Measured properties

When La0.95Sr0.05Ga0.9Mg0.1O2.925 (R-3c, R-3c trigonal, from log(sigma T) vs 1/T, normal to pseudocubic [001], oxygen content nominal (3-delta), for O) is measured, the activation energy of ionic conduction is 1 eV.
Researchers measured Li0.5La0.5TiO3 (ceramic, perovskite, dc, high-temperature end of curved Arrhenius plot (125-330 K), for Li) and found that its activation energy of ionic conduction is 0.26 eV.
Researchers measured Li2SO4 (high-conductivity form, 575-860 C, for Li) and found that its activation energy of ionic conduction is 0.4 eV.
Researchers measured (ZrO2)0.92(Y2O3)0.08 (ceramic, total grain plus grain-boundary conductivity, from ln(sigma T), conventionally sintered at 1450 C, for O) and found that its activation energy of ionic conduction is 0.88 eV.
When RbSn2F5 (for F) is measured, the activation energy of ionic conduction is 0.68 eV.
When HClO4(H2O)5.5 (solid, for H, 120 to 165 K) is measured, the activation energy of ionic conduction is 0.48 eV.
When PbCl2 (polycrystal, 448 to 623 K) is measured, the activation energy of ionic conduction is 0.4 eV.
Researchers measured Li1.3Al0.3Ti1.7(PO4)3 (NASICON, for Li) and found that its activation energy of ionic conduction is 0.36 eV.
Researchers measured Ce0.8Sm0.1Ca0.1O1.85 (ceramic, total conductivity in air, oxygen content nominal, for O, 873 to 1173 K) and found that its activation energy of ionic conduction is 0.85 eV.
Researchers measured Pb0.96K0.04F1.96 (ß, for F) and found that its activation energy of ionic conduction is 0.17 eV.
When SrCl2 (Fm-3m, fluorite, high-temperature region, measured up to 780 C, for Cl) is measured, the activation energy of ionic conduction is 3.2 eV.
Researchers measured AgAl11O17 (β-alumina, for Ag, in the basal plane) and found that its activation energy of ionic conduction is 0.18 eV.
When NaCl (undoped) is measured, the activation energy of ionic conduction is 1.1 eV.
When Ce0.8Sm0.1Ca0.1O1.85 (total conductivity, oxygen content nominal, for O) is measured, the activation energy of ionic conduction is 0.65 eV.
When LiCl (extrinsic, low-temperature region, for Li) is measured, the activation energy of ionic conduction is 0.58 eV.
Researchers measured Hf0.92Y0.16O2.08 (for O) and found that its activation energy of ionic conduction is 1.1 eV.
When KBr (extrinsic, low-temperature range, 523 to 673 K) is measured, the activation energy of ionic conduction is 0.97 eV.
When Ba(N3)2 (along perpendicular to (100), 353 to 403 K) is measured, the activation energy of ionic conduction is 0.56 eV.
When Li2Si2O5 (amorphous, glass, for Li) is measured, the activation energy of ionic conduction is 0.7 eV.
When Na3AsS4 (for Na) is measured, the activation energy of ionic conduction is 0.34 eV.
When (H3O)1.25Al11O17.125 (β-alumina, x about 0.25, before heating, for H, 298 to 673 K) is measured, the activation energy of ionic conduction is 0.4 eV.
Researchers measured Gd2Zr2O7 (pyrochlore, extrinsic, for O) and found that its activation energy of ionic conduction is 0.8 eV.
Researchers measured (ZrO2)0.9(Sc2O3)0.1 (Fm-3m, fluorite, for O) and found that its activation energy of ionic conduction is 0.65 eV.
When Li2SiS3 (amorphous, glass, for Li) is measured, the activation energy of ionic conduction is 0.34 eV.
Researchers measured NaBr (high-temperature conduction part of loss at 1 kHz, quenched from 625 C) and found that its activation energy of ionic conduction is 1.1 eV.
Researchers measured La0.8Tb0.2NbO4 (C2/c, ceramic, monoclinic fergusonite, total conductivity (grain plus grain boundary), wet air, below 500 C, from ln(sigma T), for H) and found that its activation energy of ionic conduction is 1.3 eV.
Researchers measured La10Si6O27 (P63/m, ceramic, apatite, total conductivity, from Arrhenius plot of sigma T, for O) and found that its activation energy of ionic conduction is 0.76 eV.
Researchers measured Li3.25Ge0.25P0.75S4 (crystalline, for Li) and found that its activation energy of ionic conduction is 0.21 eV.
Researchers measured NH4NO3 (powder, solid, pressed powder, above 125 C transition, 398 to 416 K) and found that its activation energy of ionic conduction is 0.68 eV.
Researchers measured Ag3SI (ß, for Ag) and found that its activation energy of ionic conduction is 0.21 eV.
Researchers measured Ce0.8Sm0.18Sr0.02O1.89 (ceramic, total conductivity in air, oxygen content nominal, for O, 623 to 873 K) and found that its activation energy of ionic conduction is 0.82 eV.
Researchers measured SrBi2Ta2O9 (ceramic, approximate, attributed to oxygen vacancy motion, for O) and found that its activation energy of ionic conduction is 0.9 eV.